Laboratory data

Pb0.95Ba0.05Zr0.95Ti0.05O3 (ceramic, approximate, from permittivity maximum) | experimental | ferroelectric Curie temperature 225 °C
Bi4Ti3O12 (ceramic, Aurivillius, textured 95%, spark plasma sintered) | experimental | ferroelectric Curie temperature 676 °C
BaTiO3 (tetragonal-cubic transition, approximate) | experimental | ferroelectric Curie temperature 105 °C
Sr4KLiNb10O30 (tetragonal tungsten bronze) | experimental | ferroelectric Curie temperature 145 °C
SbNbO4 | experimental | ferroelectric Curie temperature 414 °C
KSr5TiNb9O30 | experimental | ferroelectric Curie temperature 118 °C
PbTiO3 (tetragonal perovskite, approximate, tetragonal to cubic) | experimental | ferroelectric Curie temperature 490 °C
Sr4K2Nb10O30 | experimental | ferroelectric Curie temperature 156 °C